Li2SiO3 (orthorhombic, 298 K) was studied experimentally, and its density equals 2.52 g/cm³. CoAs3 (cubic) was studied experimentally, and its density equals 6.5 g/cm³.